Experimental results

| formula | resistivity [μΩ cm], measured |
|---|---|
| HfB2 (P6/mmm, AlB2 type) | 9 |
| Fe (polycrystal, wrought, typical routine product) | 10 |
| Ti (commercial purity, typical value, 298 K) | 43 |
| Sn (residual resistivity subtracted, 200 K) | 7 |
| Fe (700 K) | 44 |
| Fe40Ni38Mo4B18 (amorphous) | 160 |
| Ca70Al30 (amorphous, metallic glass) | 308 |
| Cu0.870Pd0.130 (300 K) | 12.16 |
| Sn (drawn, 113 K) | 3.5 |
| Cu0.879Au0.121 (alloy, 70 wt% Cu, 293 K) | 7.25 |
| Li (heading says room temperature, text says near 0 C) | 8.75 |
| Cr7C3 | 109 |
| Hf (electrical conductivity, 273 K) | 29.4 |
| Ag (pure, annealed, 293 K) | 1.63 |
| Pu (γ, orthorhombic, high-temperature phase, true measurement temperature unclear) | 110 |
| Mn (pure sample, 273 K) | 140 |
| MoO2 (293 K) | 88 |
| Ag | 1.5 |
| C (graphite, highly oriented pyrolytic graphite, along a) | 40 |
| Cu0.978Ni0.022 (nominal composition, converted from wt%) | 4.99 |
| Bi (commercially pure metal, 293 K) | 117 |
| Na (ideally pure, 80 K) | 0.81 |
| CoSi | 350 |
| Fe (600 K) | 33.2 |